Energy gap
- Bi3Sr: 0 eV
- strontium monoxide (SrO): 5.8 eV